Experimental results

According to lab measurements, Ti (polycrystal, β, 99.74% pure, for Cr, 1273 to 1473 K) has an activation energy of diffusion of 37.7 kcal/mol.